Researchers measured CaSn (298 K) and found that its standard entropy is 70.7 J/(mol K).
When C (standard state of the element, 298 K) is measured, the standard entropy is 6 J/(mol K).